Measured properties

Experiment gives SiO2 (amorphous, fused silica, before irradiation) a density of 2.2 g/cm³. Experiments find that Pb (given as specific gravity, 293 K) has a density of 11.337 g/cm³. Experiment gives Na2CO3(H2O)10 (natron) a density of 1.46 g/cm³. Experiment gives FeSO4(H2O) a density of 3 g/cm³. Experiments find that C (P63/mmc, graphite) has a density of 2.284 g/cm³. Experiments find that GaN (P63mc, wurtzite, approximate value) has a density of 6.1 g/cm³. Experiments find that Al2O3 (γ) has a density of 3.6 g/cm³. Experiments find that MnO(OH) (manganite, specific gravity of mineral) has a density of 4.3 g/cm³. Experiment gives Fe (α, 298 K) a density of 7.92 g/cm³. Experiment gives Am (293 K) a density of 13.67 g/cm³. Experiment gives UO2.132 a density of 10.89 g/cm³. Experiment gives Dy4(SiS4)3 (monoclinic, calculated from X-ray cell) a density of 4.341 g/cm³.